Experiments find that Ca2Al2SiO7(H2O)8 (AFm) has a density of 1936 kg/m³.
Experiment gives Fe2O3 (maghemite (γ)) a density of 4800 kg/m³.
Experiments find that Cu (600 K) has a density of 8787 kg/m³.
Experiments find that LaMnO3 (from lattice constants, 298 K) has a density of 6600 kg/m³.
Experiment gives La (hexagonal, 293 K) a density of 6174 kg/m³.
Experiment gives GdNi (Cmcm, polycrystal, CrB type) a density of 8705 kg/m³.
Experiments find that Hg2(NO3)2(H2O)2 (298 K) has a density of 4790 kg/m³.
Experiment gives Cu (approximate representative value) a density of 8900 kg/m³.
Experiments find that Eu2O3 has a density of 7422 kg/m³.
Experiment gives Er (hcp, 297 K) a density of 9066 kg/m³.
Experiments find that ThO2 (2000 K) has a density of 9510 kg/m³.
Experiment gives TiO2 (P42/mnm, rutile, 300 K) a density of 4157 kg/m³.
Experiment gives V a density of 6103 kg/m³.
Experiments find that Fe94Si6 has a density of 7650 kg/m³.
Experiment gives Cu (fcc, solid at the melting point) a density of 8382 kg/m³.
Experiments find that K (293 K) has a density of 858.4 kg/m³.